[measured] BN (ceramic, α (hexagonal)): Vickers hardness = 0.1 GPa
[measured] BaMoO3 (cubic perovskite): Vickers hardness = 3.2 GPa
[measured] VC0.84 (ordered V6C5 domains 2.0 um, cooled at 62.5 K/s): Vickers hardness = 22.9 GPa
[measured] YbB6 (flux-grown, composition YbB6.1, load 490 mN): Vickers hardness = 24.03 GPa
[measured] Mg65Cu7.5Ni7.5Zn5Ag5Y10 (amorphous): Vickers hardness = 2.6 GPa
[measured] Cr: Vickers hardness = 1.06 GPa
[measured] Zr2SnC (polycrystal, 211 MAX phase, load 10 N): Vickers hardness = 3.9 GPa
[measured] (ZrO2)0.97(Y2O3)0.03 (ceramic, tetragonal, co-precipitated starting powder): Vickers hardness = 12.4 GPa
[measured] UN: Vickers hardness = 8 GPa
[measured] Hf0.25Zr0.25Ta0.25Ti0.25C (ceramic, 97.1% dense, high-pressure sintered): Vickers hardness = 25.7 GPa
[measured] Nb4AlC3 (ceramic, spark plasma sintered, under 6 wt% Nb2AlC and Al3Nb impurities): Vickers hardness = 3.7 GPa
[measured] HfN (298 K): Vickers hardness = 16.3 GPa
[measured] Ti3AlC2 (polycrystal, 312 MAX phase, 10 N load, 74 um grains): Vickers hardness = 2.2 GPa
[measured] Ce0.9Sm0.1O1.95 (ceramic, about 98% dense, 20 N load, glycine-fuel powder): Vickers hardness = 7.94 GPa
[measured] VC (Fm-3m, (001) face, rocksalt, along [100], 623 K): Vickers hardness = 18.03 GPa
[measured] ZnSe (F-43m, sphalerite, approximate value, 298 K): Vickers hardness = 1.4 GPa